Reported measurements

In the laboratory, HoNi2B2C (77 K) shows an elastic constant C12 of 165.3 GPa. According to lab measurements, NaBr (Fm-3m, rock-salt, 293 K) has an elastic constant C12 of 9.7 GPa. In the laboratory, ZnS (P63mc, wurtzite) shows an elastic constant C12 of 60.2 GPa. According to lab measurements, Ni (fcc, 300 K) has an elastic constant C12 of 153 GPa. According to lab measurements, NaCl has an elastic constant C12 of 12.7 GPa. In the laboratory, ScAlO3 (orthorhombic perovskite, orthorhombic axes, Pbnm setting) shows an elastic constant C12 of 129 GPa. In the laboratory, LiNbO3 (trigonal, 298 K) shows an elastic constant C12 of 55 GPa. According to lab measurements, Cu0.9829Ge0.0171 has an elastic constant C12 of 118.3 GPa.